Q: What band gap has been measured for WO3 (film, monoclinic)?
A: 2.6 eV.

Q: What band gap has been measured for AgGaS2 (tetragonal chalcopyrite, direct, approximate)?
A: 2.6 eV.

Q: What band gap has been measured for Ar (fcc, exciton series limit)?
A: 14.16 eV.

Task: give the experimental result for ZnTe (F-43m, zincblende, direct, 298 K).
Answer: band gap 2.35 eV

Task: give the experimental result for Al0.32Ga0.68As (direct).
Answer: band gap 1.9 eV

Q: What band gap has been measured for Cu2ZnSnSe4?
A: 1.1 eV.

Task: give the experimental result for Lu2O3 (Ia-3, cubic).
Answer: band gap 5.8 eV

Task: give the experimental result for CdI2 (hexagonal).
Answer: band gap 3.47 eV

Q: What band gap has been measured for CdS (bulk value)?
A: 2.42 eV.

Task: give the experimental result for InP (direct, 298 K).
Answer: band gap 1.35 eV

Q: What band gap has been measured for Cu2ZnSnSe4 (film, Cu-poor Zn-rich film, Cu/(Zn+Sn)=0.8, external quantum efficiency)?
A: 0.93 eV.

Task: give the experimental result for BN (hexagonal, indirect).
Answer: band gap 5.96 eV

Task: give the experimental result for In2O3 (film, indirect, pyrolysis-grown film, optical absorption).
Answer: band gap 2.6 eV

Task: give the experimental result for Ag2CO3.
Answer: band gap 2.17 eV

Q: What band gap has been measured for InP (direct, 77 K)?
A: 1.41 eV.

Q: What band gap has been measured for Si (indirect, 0 K)?
A: 1.17 eV.

Q: What band gap has been measured for CuInSe2 (0 K)?
A: 1.06 eV.

Q: What band gap has been measured for CdSe (P63mc, wurtzite, low temperature, from optical absorption edge)?
A: 1.84 eV.

Task: give the experimental result for Ca3La2Sn3S12 (hexagonal).
Answer: band gap 1.45 eV

Task: give the experimental result for SrTiO3 (n-type).
Answer: band gap 3.2 eV

Q: What band gap has been measured for BiOBr (indirect, optical absorption, 293 K)?
A: 2.92 eV.

Task: give the experimental result for SiO2 (amorphous, film, thermal oxide thicker than 1.7 nm on Si, O1s energy loss XPS).
Answer: band gap 8.95 eV

Task: give the experimental result for MgEr2S4 (monoclinic).
Answer: band gap 2.38 eV

Task: give the experimental result for ZnSnSb2 (sphalerite, 298 K).
Answer: band gap 0.4 eV

Task: give the experimental result for InSb (77 K).
Answer: band gap 0.25 eV

Task: give the experimental result for Tl4CdI6 (direct).
Answer: band gap 2.8 eV

Q: What band gap has been measured for Li3Bi (thermal gap)?
A: 0.7 eV.

Task: give the experimental result for GaSb (F-43m, zinc blende, conduction band minimum at Gamma, 300 K).
Answer: band gap 0.72 eV

Q: What band gap has been measured for InSb?
A: 0.21 eV.

Task: give the experimental result for BaTiO3.
Answer: band gap 3.3 eV

Q: What band gap has been measured for B (R-3m, beta-rhombohedral, inferred from transport on similar crystals, electrical transport)?
A: 1.35 eV.

Task: give the experimental result for MnSe.
Answer: band gap 2.65 eV